{"formula": "KTiOAsO4", "source": "experimental", "unit cell": "a = 13.13 Å, b = 6.58 Å, c = 10.78 Å"}
{"formula": "Pb5Sb4S11 (boulangerite, orthorhombic cell)", "source": "experimental", "unit cell": "a = 21.24 Å, b = 23.51 Å, c = 4.04 Å"}
{"formula": "Nb2C (hcp)", "source": "experimental", "unit cell": "a = 3.13 Å, c = 4.97 Å"}
{"formula": "KH2PO4 (I-42d, tetragonal, 132 K)", "source": "experimental", "unit cell": "c = 6.92 Å"}
{"formula": "NaMg(H2O)2BP2O8(H2O) (hexagonal)", "source": "experimental", "unit cell": "a = 9.43 Å, c = 15.82 Å"}
{"formula": "SmBa2Cu3O7 (orthorhombic)", "source": "experimental", "unit cell": "b = 3.91 Å"}
{"formula": "Ba3NiO4", "source": "experimental", "unit cell": "a = 7.86 Å, c = 16.52 Å"}
{"formula": "Ti3Sn (P63/mmc, Ni3Sn type)", "source": "experimental", "unit cell": "a = 5.9 Å"}
{"formula": "Mo0.35Ru0.65 (P63/mmc, hcp, saturation limit of Mo in Ru)", "source": "experimental", "unit cell": "a = 2.75 Å, c = 4.4 Å"}
{"formula": "AmH3 (P-3c1, trigonal)", "source": "experimental", "unit cell": "a = 6.53 Å, c = 6.75 Å"}
{"formula": "AlN (P63mc, wurtzite)", "source": "experimental", "unit cell": "a = 3.11 Å"}
{"formula": "HgBa2Ca2Cu3O8 (film, Hg-1223, as-grown c-axis film on SrTiO3, likely strained)", "source": "experimental", "unit cell": "c = 15.68 Å"}